| composition | elastic constant C44 [GPa], experimental |
|---|---|
| SrO (140 K) | 60 |
| Cu (adiabatic, 293 K) | 76 |
| Al2O3 (R-3c, α, 600 K) | 140 |
| La3Ga5.5Nb0.5O14 (langanite) | 50 |
| Ta | 87 |
| CsCl (Pm-3m, CsCl structure, adiabatic, 298 K) | 8 |
| MgAl2O4 (spinel, 1000 K) | 146 |
| Y3Fe5O12 (Ia-3d, garnet, 298 K) | 76 |
| K (Im-3m, bcc, adiabatic, 80 K) | 2.6 |
| Li (adiabatic, 298 K) | 8.8 |
| KF | 13 |
| Pb0.965Tl0.035 (296 K) | 14 |
| Y3Al5O12 (Ia-3d, garnet, 300 K) | 115 |
| Ag0.3Zn0.7 (P63/mmc, hcp) | 41 |
| SrO (200 K) | 60 |
| Ag (293 K) | 44 |
| MgSiO3 (perovskite, adiabatic, 298 K) | 204 |
| TlBr (300 K) | 7.5 |
| KNbO3 (orthorhombic, constant electric field, 298 K) | 75 |
| Li (Im-3m, bcc, adiabatic, 195 K) | 9.6 |
| Sr(NO3)2 | 14 |
| Cu (Fm-3m, fcc, 4.2 K) | 82 |
| Mg2Pb (Fm-3m) | 31 |
| Na (299 K) | 4.2 |
| BaTiO3 (tetragonal) | 54 |
| NaClO3 | 12 |
| Fe | 122 |
| MgSiO3 (perovskite) | 204 |
| KBr (cubic, 298 K) | 5.1 |
| Cu0.96Zn0.04 (α) | 74 |
| Al (fcc, adiabatic, 300 K) | 28 |
| Li (78 K) | 11 |